Reported measurements

Researchers measured Co (P63/mmc, hcp, 298 K) and found that its elastic constant C13 is 101.9 GPa.